Laboratory data

Experiment gives BaO (60 Hz to 60 MHz, 248 to 333 K) a static permittivity of 34.

Experiments find that Al2O3 (sapphire, microwave frequencies, in the basal plane) has a static permittivity of 9.3.

Experiment gives SiO2 (quartz) a static permittivity of 4.4.

Experiment gives PbTe (Fm-3m, NaCl type) a static permittivity of 310.

Experiment gives Pb(Mg0.2333Nb0.4667Ti0.3)O3 (pseudo-tetragonal (4mm), poled along [001], clamped, along c) a static permittivity of 1242.

Experiments find that SiO2 (along c) has a static permittivity of 4.64.

Experiments find that Ba8Nb4Ti3O24 (ceramic, microwave frequency) has a static permittivity of 44.1.

Experiment gives Sr2Nb2O7 (at 1 kHz, along a, 298 K) a static permittivity of 75.

Experiment gives BaTiO3 (ceramic, tetragonal, poled, perpendicular to poling axis, constant stress (free), 298 K) a static permittivity of 1436.

Experiment gives Te (constant strain, in the basal plane) a static permittivity of 33.

Experiment gives Si (above 1000 ohm cm, at 10 GHz) a static permittivity of 11.7.

Experiments find that HfO2 has a static permittivity of 24.

Experiment gives BeO (ceramic, 99% beryllia) a static permittivity of 6.8.

Experiment gives Na0.5Sm0.5Ti0.99Cr0.005Nb0.005O3 (ceramic, orthorhombic perovskite, at microwave frequency, sintered at 1450 C for 2 h) a static permittivity of 104.3.

Experiment gives SiO2 (amorphous, film, CVD film) a static permittivity of 4.

Experiment gives NaF a static permittivity of 5.05.